Laboratory data

As measured, SiO2 (dodecasil 3C, guest-free microporous framework) is found to have a density of 1.9 g/cm³. As measured, CaCu(AsO4)(OH) (conichalcite, natural crystal, minor V for As) is found to have a density of 4.3 g/cm³. As measured, ZnSe (F-43m, sphalerite) is found to have a density of 5.3 g/cm³. As measured, CeC2 is found to have a density of 5.6 g/cm³. As measured, Zn3(PO4)2(H2O)4 (parahopeite, specific gravity) is found to have a density of 3.3 g/cm³. As measured, ZnAl2O4 (Fd-3m, gahnite (spinel), synthetic, from specific gravity) is found to have a density of 4.6 g/cm³. Y (293 K) was studied experimentally, and its density equals 4.5 g/cm³. As measured, Mg4Al4Si2O10(OH)8 (amesite, triclinic, iron-free variety) is found to have a density of 2.7 g/cm³. As measured, NH4MnCl3 (Pm-3m, cubic perovskite, 298 K) is found to have a density of 2.4 g/cm³. Zr0.9Y0.2O2.1 (ceramic, cubic, nominal composition) was studied experimentally, and its density equals 5.9 g/cm³. As measured, Cd3Mn2Ge3O12 (garnet, hydrothermal product grown at 550 C) is found to have a density of 6.2 g/cm³. Hg3Br2Se2 (powder) was studied experimentally, and its density equals 7.2 g/cm³.